Table 8. Bandgap of some solids
Material	E_g (eV)
thallous iodide	2.8
TmMo6Se8	0